Band-gap energy
- CdMoTeO6: 3.59 eV
- Rb0.25WO3: 0 eV